Q: What melting point has been measured for TiN1.00 (Fm-3m, B1 (NaCl))?
A: 3320 K.

Q: What melting point has been measured for ZrC (congruent maximum, at carbon fraction 0.45)?
A: 3710 K.

Task: give the experimental result for SrMg2 (P63/mmc, C14 Laves).
Answer: melting point 953 K

Task: give the experimental result for PbS (maximum melting point, slightly off stoichiometry).
Answer: melting point 1400 K

Task: give the experimental result for H2 (solid).
Answer: melting point 13.95 K

Task: give the experimental result for S (S11).
Answer: melting point 347 K

Q: What melting point has been measured for CdSeO3?
A: 953 K.

Q: What melting point has been measured for Au?
A: 1331 K.

Q: What melting point has been measured for S?
A: 388 K.

Task: give the experimental result for Pb2P2O7.
Answer: melting point 1098 K

Task: give the experimental result for Ga2Te3 (congruent melting point at 59.85 at.% Te).
Answer: melting point 1071 K

Task: give the experimental result for CrSi (incongruent, peritectic).
Answer: melting point 1730 K